Laboratory data

composition & method & static permittivity \\
\hline
ZnWO4 (monoclinic, doped with 0.5% Cr or Fe) & experiment & 12 \\
RbH2PO4 (unclamped, in the basal plane, 298 K) & experiment & 40 \\
Ba2ZnSi2O7 (ceramic, at microwave frequency) & experiment & 7.5 \\
Al2O3 (R-3c, ceramic, corundum, microwave ceramic) & experiment & 10 \\
NH4Br (solid) & experiment & 7.2 \\
Al2O3 (R-3c, corundum, along c, 293 K) & experiment & 11.53 \\
CaF2 (at 1 MHz) & experiment & 6.76 \\
H2O (polycrystal, ice, from Curie-Weiss fit to data, 233 K) & experiment & 102 \\